Mg3La (Fm-3m, DO3) by measurement -> formation enthalpy -51.7 kJ/mol
Na2SO3 (298 K) by measurement -> formation enthalpy -1095 kJ/mol